According to lab measurements, Y3Al5O12 (Ia-3d, garnet, Ce-doped, 1 at%) has a density of 4.55 g/cm³. According to lab measurements, Mg2SiO4 (forsterite) has a density of 3.213 g/cm³. According to lab measurements, Zn(OH)2 (orthorhombic, 298 K) has a density of 3.053 g/cm³. According to lab measurements, CdSO4 (288 K) has a density of 4.7 g/cm³. In the laboratory, Fe0.88Ge0.12 (α solid solution, heat treated at 1000 C) shows a density of 8.01 g/cm³. According to lab measurements, Na2BaAl4Si4O16 (banalsite) has a density of 3.065 g/cm³. In the laboratory, Mo2S3 (monoclinic, calculated from unit cell) shows a density of 5.806 g/cm³. In the laboratory, B4C (whisker) shows a density of 2.52 g/cm³. According to lab measurements, NaHS (298 K) has a density of 1.79 g/cm³. In the laboratory, CoCO3 (R-3c, sphaerocobaltite, X-ray density) shows a density of 4.208 g/cm³. According to lab measurements, ZnO (zincite, given as specific gravity) has a density of 5.68 g/cm³. In the laboratory, Fe3(AsO4)2(OH)3(H2O)5 (P-43m, pharmacosiderite, natural, P:As = 1:11) shows a density of 2.798 g/cm³. In the laboratory, NH3OHAl(SO4)2(H2O)12 (cubic alum) shows a density of 1.668 g/cm³. According to lab measurements, Ru (given as specific gravity) has a density of 12.44 g/cm³. In the laboratory, N2H6SO4 (P212121, X-ray density) shows a density of 2.067 g/cm³. In the laboratory, Yb (293 K) shows a density of 6.903 g/cm³.